[measured] HfO2: band gap = 5.5 eV
[measured] AlP (F-43m, zincblende, indirect, excitonic gap, photoluminescence, 4 K): band gap = 2.5 eV
[measured] ZnGeAs2 (chalcopyrite): band gap = 1.2 eV
[measured] Gd2O3 (cubic): band gap = 5.4 eV
[measured] GaAs (direct, approximate): band gap = 1.4 eV
[measured] Tl4Sn5S12 (triclinic): band gap = 1.5 eV
[measured] SiO2 (amorphous, fused silica): band gap = 8.9 eV
[measured] SnTe (direct, at L point, 0 K): band gap = 0.3 eV
[measured] Cu2Te (indirect, 300 K): band gap = 1.0 eV
[measured] K3Ta3B2O12 (powder, solid-state synthesis, later study): band gap = 4.1 eV
[measured] GaAs (2 K): band gap = 1.5 eV
[measured] AlN (approximate): band gap = 6.0 eV